Measured properties

When LiTaO3 (along c) is measured, the longitudinal speed of sound is 6180 m/s.